Values from experiment

Pr2(MoO4)3 (at 589 nm, along c) | experimental | refractive index 2.007
Rb2Cu(SO4)2(H2O)6 (at 656 nm, least principal value) | experimental | refractive index 1.4859
Mg3(AsO4)2(H2O)8 (C2/m, at 589 nm, hörnesite, monoclinic, least principal value) | experimental | refractive index 1.563
LiBr (at 1000 nm, cubic, 298 K) | experimental | refractive index 1.778
TiO2 (P42/mnm, powder, rutile, filler pigment) | experimental | refractive index 2.8
ZnS (at 3000 nm) | experimental | refractive index 2.29
NaAlSi3O8 (P-1, at 589 nm, low albite, natural, Ramona, middle principal value) | experimental | refractive index 1.5326
LiB3O5 (middle principal value) | experimental | refractive index 1.606